{"formula": "Ti2AlC (211 MAX phase)", "source": "lab-measured", "Poisson's ratio": 0.19}
{"formula": "Si (v31, load [001], transverse strain [110], along [001])", "source": "lab-measured", "Poisson's ratio": 0.28}